Experiment gives (NH4)6MnMo9O32(H2O)8 (R32) a unit cell of a = 15.94 Å, c = 12.38 Å.

Experiment gives CoFeBO4 (warwickite type) a unit cell of a = 9.234 Å, b = 3.125 Å, c = 9.395 Å.

Experiment gives MoS2 a unit cell of a = 3.161 Å, c = 12.299 Å.

Experiment gives (NH4)2PbFe(NO2)6 (J2_1 or related structure) a unit cell of a = 10.37 Å.

Experiments find that CaMg(CO3)2 (R-3, dolomite, ordered, untreated) has a unit cell of a = 4.804 Å, c = 16.006 Å.

Experiments find that Na3UF7 (tetragonal) has a unit cell of a = 5.45 Å.

Experiments find that Ga4Li5 (P-3m1, trigonal) has a unit cell of a = 4.375 Å, c = 8.257 Å.

Experiment gives (NH4)3MoO3F3 a unit cell of a = 9.1 Å.

Experiments find that Ni0.625Si0.375 (θ (hexagonal)) has a unit cell of a = 3.836 Å, c = 4.948 Å.

Experiments find that SiO2 (high quartz (hexagonal), high-temperature form) has a unit cell of a = 5.01 Å, c = 5.47 Å.

Experiment gives U6Mn (I4/mcm, D2c) a unit cell of a = 10.312 Å, c = 5.255 Å.

Experiments find that CaB2O4 (IV (cubic)) has a unit cell of a = 9.008 Å.